Measured properties

Q: What refractive index has been measured for GaP (zincblende, 300 K)?
A: 3.36.

Task: give the experimental result for SiO2 (amorphous, film, at 200 nm).
Answer: refractive index 1.6